Experimental results

composition	shear modulus (measured) [GPa]
Au (fcc)	28.5
Co79Al10W11 (Pm-3m, L12, Hill average of measured single-crystal constants, 5 K)	101
FeAl2O4 (Fd-3m, hercynite, spinel, 298 K)	84.5
Nb (bcc)	40
BeO (ceramic, extrapolated to zero porosity, 298 K)	161
Fe (Voigt-Reuss-Hill average, 298 K)	83.1
Al2O3 (R-3c, sapphire)	153.54
C60 (3D-polymerized fullerite, ultrahard, quenched after synthesis at 13 GPa and 1670 K)	160
BAs (F-43m, zincblende, averaged)	128
MgO (ceramic, pore-free)	133.4
MgCO3 (R-3c, magnesite, isotropic average, 298 K)	68
Mg	17
V	50.3
NiCoFe (Fm-3m, fcc)	62.1
Dy (298 K)	26
Au (polycrystal, 298 K)	27.65
NaI	9.1
Cu (cold-worked)	47
SrMoO4 (Hill average from single-crystal elastic constants)	33.4
Ta (polycrystal, technically pure, vacuum-arc melted, 870 K)	65.5
Ge (Fd-3m, diamond, single-crystal shear constant C')	41
Fe (Armco iron)	82.4
MgO (polycrystal average from single-crystal values, 298 K)	131
Mo	120